composition & method & unit cell \\
\hline
MnO2 (P42/mnm, pyrolusite (β, rutile type)) & experiment & a = 4.404 Å, c = 2.876 Å \\
Rb4Mn(MoO4)3 (P-62c, powder) & experiment & a = 6.088 Å, c = 23.676 Å \\
NaPr9S2(SiO4)6 (hexagonal) & experiment & a = 9.81 Å, c = 6.897 Å \\
Ni0.6Fe2.4O4 (Fd-3m, spinel) & experiment & a = 8.35 Å \\
PrO1.81 (fcc) & experiment & a = 5.478 Å \\
Gd2Ba3Cu5O11 (oxygen content 11-δ) & experiment & a = 3.882 Å, b = 3.874 Å, c = 19.355 Å \\
Ti5Te8 (B8 type, hexagonal, B8 subcell) & experiment & a = 3.853 Å, c = 6.38 Å \\
CdGaInO4 (Fd-3m, spinel) & experiment & a = 8.909 Å \\